Experimental results

| formula | thermal conductivity [W/(m K)], measured |
|---|---|
| LiCaAlF6 (P-31c, colquiriite, Cr3+-doped laser crystal) | 5.1 |
| CaLa2S4 (I-43d, ceramic, cubic Th3P4 type) | 1.68 |
| B12As2 (film, icosahedral, rhombohedral, CVD film on 6H-SiC grown at 1275 C, 298 K) | 15.3 |
| Ag42.5In42.5Yb15 (quasicrystal, 298 K) | 4.8 |
| Si3N4 (ceramic, hot-pressed) | 29.3 |
| Mg3Sb2 (lattice part, undoped p-type, approximate, 723 K) | 0.8 |
| TaSe2 (film, exfoliated, 55 nm thick, approximate, in the basal plane, 300 K) | 11 |
| KCl (sylvite, 298 K) | 6.7 |
| KF (polycrystal, pressed at 8,000 atm, 273 K) | 7.1 |
| AlN (film, 1050 nm sputtered film, through-thickness, 298 K) | 4.5 |
| Cu3SbSe4 | 3 |
| BN (1475 K) | 22.7 |
| Ce3Pd20Si6 (Fm-3m, total, about one third electronic, 20 K) | 3 |
| LaB6 (Pm-3m, CaB6 type) | 47.3 |
| C60 (fullerite, fcc) | 0.4 |
| ThO2 (sample density 9110 kg/m3, not fully dense, 1000 K) | 3.68 |